{"formula": "CaMgSiO4 (monticellite)", "source": "measured", "melting point [°C]": 1503}
{"formula": "I2 (rhombic)", "source": "measured", "melting point [°C]": 113.7}
{"formula": "Ti2P (incongruent (peritectic))", "source": "measured", "melting point [°C]": 1920}
{"formula": "LaAl2 (congruent)", "source": "measured", "melting point [°C]": 1422}
{"formula": "Rb2HgP2Se6 (monoclinic, congruent)", "source": "measured", "melting point [°C]": 578}
{"formula": "BaF2", "source": "measured", "melting point [°C]": 1350}
{"formula": "PbBr2", "source": "measured", "melting point [°C]": 367}
{"formula": "NaF (Fm-3m, NaCl structure)", "source": "measured", "melting point [°C]": 980}